Reported measurements

Q: What Curie temperature has been measured for Ni0.961W0.039?
A: 150 °C.

Q: What Curie temperature has been measured for (MnO)0.318(ZnO)0.161(Fe2O3)0.521?
A: 180 °C.

Q: What Curie temperature has been measured for Fe6Co94?
A: 1050 °C.

Task: give the experimental result for Fe2.4Ti0.6O4 (Fd-3m, spinel, exact stoichiometry).
Answer: Curie temperature 150 °C

Q: What Curie temperature has been measured for Sm0.5Zr0.5Fe10Si2 (I4/mmm, ThMn12 type, nominal composition)?
A: 301 °C.

Task: give the experimental result for BaFe10.8Co0.6Zr0.6O19 (powder, M-type hexaferrite, treated at 975 C).
Answer: Curie temperature 315 °C

Q: What Curie temperature has been measured for Ni0.9321Si0.0679 (solid solution)?
A: 117 °C.

Task: give the experimental result for Fe0.562Ni0.438.
Answer: Curie temperature 480 °C